Values from experiment

| formula | microindentation hardness [kgf/mm²], experimental |
|---|---|
| HfC (NaCl type) | 2900 |
| Ni3Nb (δ, lamella in Ni3Al-Ni3Nb eutectic, may dissolve slight Al) | 620 |